Experiment gives Hg0.8Mo0.2Ba2CaCu2O6.4 (1212) a unit cell of a = 3.86 Å, c = 12.576 Å.

Experiments find that Nb0.495N0.505 (Fm-3m, film, B1 (NaCl type)) has a unit cell of a = 4.389 Å.

Experiments find that Y6OsI10 has a unit cell of a = 7.627 Å, b = 9.518 Å, c = 9.617 Å.

Experiments find that (CuCl)Ca2NaNb4O13 (powder, tetragonal subcell, superlattice 2a x 2a x c, 298 K) has a unit cell of a = 3.866 Å, c = 19.608 Å.

Experiment gives Mn2P (hexagonal) a unit cell of a = 6.092 Å, c = 3.457 Å.

Experiment gives W (β, complex cubic, 291 K) a unit cell of a = 5.051 Å.

Experiments find that TlSb5S8 has a unit cell of a = 8.098 Å, b = 19.415 Å, c = 9.059 Å.

Experiment gives Cu2GeS3 (monoclinic) a unit cell of a = 6.449 Å, b = 11.319 Å, c = 6.428 Å.

Experiment gives Bi2Al4O9 (powder, mullite-type) a unit cell of a = 7.719 Å, b = 8.105 Å, c = 5.689 Å.

Experiment gives LiFeGaF6 (P42/mnm, β, trirutile, high-temperature form) a unit cell of a = 4.641 Å.

Experiments find that NdSBr (NdSBr type, monoclinic) has a unit cell of a = 6.94 Å, b = 6.91 Å, c = 7.05 Å.

Experiment gives CrNbN (Z-phase) a unit cell of a = 3.037 Å, c = 7.391 Å.

Experiment gives GdC2 (I4/mmm, α, tetragonal CaC2 type) a unit cell of a = 3.718 Å, c = 6.275 Å.

Experiments find that TiC (cubic) has a unit cell of a = 4.329 Å.

Experiment gives Ba3.75Pr9.5Ti18O54 (subcell, c not doubled) a unit cell of a = 22.36 Å, b = 12.181 Å, c = 3.832 Å.

Experiments find that BaFe12O19 (P63/mmc, film, M-type hexaferrite, epitaxial film by alternating-target laser ablation, annealed at 1050 C) has a unit cell of a = 5.89 Å, c = 23.17 Å.